Measured properties

In the laboratory, Bi2Sr2CaCu2O8 (orthorhombic Bi-2212) shows a unit cell of a = 5.407 Å.
According to lab measurements, Al2PO4(OH)3 (augelite) has a unit cell of b = 7.996 Å.
In the laboratory, Fe2.18Si0.82O4 (Fd-3m, spinel) shows a unit cell of a = 8.251 Å.
According to lab measurements, Ca5(PO4)3OH (hexagonal) has a unit cell of a = 9.424 Å.
According to lab measurements, K2Mo6Se6 (P63/m) has a unit cell of a = 9.011 Å.
In the laboratory, Al9HSi4Fe2O24 (staurolite) shows a unit cell of a = 7.82 Å, b = 16.52 Å, c = 5.63 Å.
According to lab measurements, MgMnTiO4 (Fd-3m, spinel) has a unit cell of a = 8.48 Å.
In the laboratory, ZrSiO4 (I41/amd, zircon, regression of lattice parameter data, value at 0 C, 273 K) shows a unit cell of a = 6.606 Å, c = 5.982 Å.
In the laboratory, Cs11Rb2O3 (223 K) shows a unit cell of a = 42.311 Å, b = 9.194 Å, c = 24.156 Å.
According to lab measurements, ZnMn2O4 (I41/amd, hetaerolite) has a unit cell of a = 5.72 Å, c = 9.245 Å.
In the laboratory, Fe2Hf (Fd-3m, C15, 298 K) shows a unit cell of a = 7.028 Å.
According to lab measurements, Mg0.81Fe0.19Al2O4 (Fd-3m, spinel) has a unit cell of a = 8.128 Å.
According to lab measurements, Li3AlN2 has a unit cell of a = 9.427 Å.
In the laboratory, Gd3Sc2Ga3O12 (Ia-3d, garnet, lightly Cr,Nd-doped) shows a unit cell of a = 12.57 Å.
In the laboratory, Li2SiO3 (orthorhombic) shows a unit cell of a = 5.43 Å, b = 4.66 Å, c = 9.41 Å.
According to lab measurements, Sr(Ca0.5W0.5)O3 ((NH4)3FeF6 type) has a unit cell of a = 8.2 Å.
According to lab measurements, NaBF4 (high-temperature rhombohedral, high-temperature form) has a unit cell of a = 14.69 Å, c = 17.39 Å.
In the laboratory, Ag2Se (film, α, low-temperature, oP12) shows a unit cell of a = 7.05 Å, b = 7.85 Å, c = 4.33 Å.
In the laboratory, Ho4CoB13 (P4/mnc, 298 K) shows a unit cell of a = 7.285 Å, c = 6.872 Å.
In the laboratory, Ce5Fe2B6H7.6 (R-3m, 298 K) shows a unit cell of a = 5.472 Å, c = 25.42 Å.
According to lab measurements, PbZr0.46Ti0.54O3 (tetragonal) has a unit cell of a = 4.02 Å, c = 4.14 Å.
In the laboratory, AuAl2 (Fm-3m, C1) shows a unit cell of a = 5.995 Å.
According to lab measurements, Th3Si5 has a unit cell of a = 3.985 Å, c = 4.228 Å.
According to lab measurements, Te (powder) has a unit cell of a = 4.463 Å, c = 5.933 Å.
In the laboratory, Na2ThF6 (β2-Na2ThF6 type) shows a unit cell of a = 5.99 Å, c = 3.84 Å.
According to lab measurements, KY(MoO4)2 (orthorhombic, Pbna setting) has a unit cell of a = 18.23 Å, b = 7.95 Å, c = 5.07 Å.
According to lab measurements, CdTe (P63mc, wurtzite) has a unit cell of a = 4.58 Å, c = 7.5 Å.
According to lab measurements, LaTl3 (Pm-3m, L1_2) has a unit cell of a = 4.803 Å.
In the laboratory, CuInS2 (F-43m, film, sphalerite, cubic sphalerite subcell, spray pyrolysis) shows a unit cell of a = 5.51 Å.
In the laboratory, PrP (Fm-3m, rock-salt) shows a unit cell of a = 5.86 Å.
According to lab measurements, TaSe3 (monoclinic, first setting, unique axis c along chains) has a unit cell of b = 9.829 Å, c = 3.495 Å.
In the laboratory, CoV3 (Pm-3n, A15) shows a unit cell of a = 4.675 Å.